Reported measurements

Cs (293 K) by measurement -> bulk modulus 1.6 GPa